composition & method & refractive index \\
\hline
Ca3Al2Si3O12 (at 589 nm, grossularite (garnet)) & experiment & 1.7 \\
Cs2PuCl6 (at 589 nm, middle principal value) & experiment & 1.7 \\
Al2O3 (R-3c, at 630 nm, α) & experiment & 1.8 \\
ZnS (at 10600 nm, α (hexagonal), along c) & experiment & 2.2 \\
Ca3Si(OH)6(SO4)(CO3)(H2O)12 (at 589 nm, thaumasite, in the basal plane, 298 K) & experiment & 1.5 \\
Al2(SO4)2(OH)2(H2O)9 (at 589 nm, lapparentite, least principal value) & experiment & 1.5 \\
(NH4)2CuCl4(H2O)2 (at 589 nm, along c) & experiment & 1.6 \\
KClO4 (at 589 nm, orthorhombic, middle principal value, 298 K) & experiment & 1.5 \\
NaUO2PO4(H2O)4 (at 589 nm, middle principal value) & experiment & 1.6 \\
CaSiO3 (at 589 nm, pseudowollastonite (α), along c) & experiment & 1.7 \\
Be3Al2Si6O18 (beryl, Cr- or Fe-doped) & experiment & 1.6 \\
ZnSe (at 10000 nm, Irtran 4 material) & experiment & 2.4 \\
SrB6O10(H2O)4 (at 589 nm, tunellite, greatest principal value) & experiment & 1.6 \\
TiO2 (P42/mnm, at 486.1 nm, rutile, along c) & experiment & 3.1 \\
RbHSO4 (at 589 nm, middle principal value) & experiment & 1.5 \\
KH2PO4 (I-42d, at 589 nm, tetragonal, in the basal plane) & experiment & 1.5 \\